Laboratory data

| compound | magnetic order, measured |
|---|---|
| Cr2Se3 (ceramic) | antiferromagnetic |
| TbVO3 (distorted perovskite, C-type V order, weak ferromagnetic component) | antiferromagnetic |
| BaMnO3 (4H) | antiferromagnetic |
| Na2Fe5Si8O22(OH)2 (crocidolite, natural fibrous mineral, ordered at liquid helium temperatures) | antiferromagnetic |
| MnPd3 (ordered, long-period antiphase superlattice) | antiferromagnetic |
| Ho3Al5O12 (Ia-3d, garnet) | antiferromagnetic |
| GdCu5 (helimagnetic-like structure) | antiferromagnetic |
| TbPO4 (I41/amd, zircon, moments tilt off c with monoclinic distortion below 2.15 K) | antiferromagnetic |
| Fe2O3 (R-3c, corundum, weak ferromagnetism from spin canting) | antiferromagnetic |
| GdS (Fm-3m, NaCl-type) | antiferromagnetic |
| MgCr2O4 (Fd-3m, normal spinel, non-collinear) | antiferromagnetic |
| La2CuO4 (Cmce, orthorhombic Bmab, nearly stoichiometric, insulating) | antiferromagnetic |
| Pb3Mn2TeO9 (perovskite) | antiferromagnetic |
| Pr0.65Sr0.33Ca0.02MnO3 (polycrystal, bulk, slightly oxygen deficient (O about 2.93)) | ferromagnetic |
| Ba2LiOsO6 (double perovskite) | antiferromagnetic |
| FeO (rhombohedrally distorted cubic) | antiferromagnetic |
| NiF2 (canted sublattices, weak ferromagnetism) | antiferromagnetic |
| EuTi0.98Cr0.02O3 | ferromagnetic |
| CePdAl (P-62m, ZrNiAl type, one third of Ce moments stay disordered) | antiferromagnetic |
| V2O3 (film, insulating phase, below about 160 K) | antiferromagnetic |
| Cr10Fe40Co10Ni40 (fcc, arc melted) | ferromagnetic |
| TmMnO3 (P63cm, hexagonal, noncollinear) | antiferromagnetic |
| NdFe2Si2 (I4/mmm, BaAl4 type, Nd sublattice) | antiferromagnetic |
| MnP (Pnma, helical) | antiferromagnetic |